Measured properties

## AlP (300 K)
Experimental results
unit cell: a = 5.467 Å

## (ZrO2)0.98(Y2O3)0.02 (P42/nmc, tetragonal, fluorite-type non-primitive cell, 298 K)
Experimental results
unit cell: c = 5.177 Å

## Mo5Si3 (P63/mcm, D8_8)
Experimental results
unit cell: a = 7.27 Å, c = 4.992 Å

## KF
Experimental results
unit cell: a = 5.33 Å

## Pb7As9S20 (rathite II)
Experimental results
unit cell: a = 8.43 Å, b = 70.9 Å, c = 7.91 Å

## Ni(NH3)6(BF4)2 (K2PtCl6 type)
Experimental results
unit cell: a = 11.27 Å

## GdAu2Si2 (I4/mmm, powder, ThCr2Si2 type)
Experimental results
unit cell: a = 4.243 Å

## CeNi5Sn (P63/mmc, CeNi5Sn type)
Experimental results
unit cell: a = 4.905 Å, c = 19.731 Å

## Th2Al
Experimental results
unit cell: a = 7.62 Å, c = 5.86 Å

## SrPdF4 (I4/mcm, KBrF4 type)
Experimental results
unit cell: a = 5.793 Å, c = 10.747 Å

## Fe3Si (BiF3 structure)
Experimental results
unit cell: a = 5.64 Å

## CaCeAl2FeSi3O12(OH) (allanite-(Ce), natural crystal, mixed rare earths)
Experimental results
unit cell: a = 8.927 Å, b = 5.761 Å, c = 10.15 Å

## Ni0.592P0.009Sn0.399 (P63/mmc, Ni3Sn2 HT, InNi2 type, composition from microprobe)
Experimental results
unit cell: a = 4.076 Å, c = 5.163 Å

## ZrFe2 (Fd-3m, C15)
Experimental results
unit cell: a = 7.065 Å

## CaHPO4(H2O)2 (monoclinic)
Experimental results
unit cell: a = 6.363 Å, b = 15.19 Å, c = 5.815 Å

## NH4H2AsO4 (at the phase transition temperature, 216 K)
Experimental results
unit cell: a = 7.679 Å, c = 7.715 Å

## Fe (Im-3m, bcc, high-temperature bcc phase, above 1394 °C)
Experimental results
unit cell: a = 2.932 Å

## Zn3V4(PO4)6
Experimental results
unit cell: a = 6.349 Å, b = 7.869 Å, c = 9.324 Å

## Al2CuLi (T1 (hexagonal))
Experimental results
unit cell: a = 4.97 Å, c = 9.35 Å

## CaMgSi2O6 (diopside)
Experimental results
unit cell: a = 9.739 Å, b = 8.913 Å, c = 5.253 Å

## Ni5P4 (Ni5P4 type)
Experimental results
unit cell: a = 6.8 Å

## Ni(NH3)6Br2 (Fm-3m)
Experimental results
unit cell: a = 10.5 Å

## Ag2O (P-3m1, CdI2 type, phase obtained at high temperature and pressure)
Experimental results
unit cell: a = 3.072 Å, c = 4.941 Å

## Cu3Ge (TiCu3 type, orthorhombic)
Experimental results
unit cell: a = 5.27 Å

## Cu2ZnSiS4 (α, orthorhombic)
Experimental results
unit cell: c = 6.135 Å

## VOSO4(H2O)5 (monoclinic)
Experimental results
unit cell: a = 12.94 Å, b = 9.75 Å, c = 7.01 Å

## LiZnVO4 (spinel, high-pressure phase)
Experimental results
unit cell: a = 8.31 Å

## NbSe3Cl (monoclinic)
Experimental results
unit cell: a = 11.79 Å, b = 18.847 Å, c = 7.196 Å

## KNiAsO4 (4.2 K)
Experimental results
unit cell: a = 4.98 Å, c = 28.5 Å

## BaTiO3 (average lattice constant (pseudocubic), 298 K)
Experimental results
unit cell: a = 4.004 Å

## K3Mn2F7 (I4/mmm, powder, Sr3Ti2O7 type)
Experimental results
unit cell: c = 21.592 Å

## Mg17Al12 (I-43m, α-Mn type, 300 K)
Experimental results
unit cell: a = 10.54 Å